Laboratory data

- Mg (at 8000 nm, polished, near-normal incidence): reflectance (measured) 93 %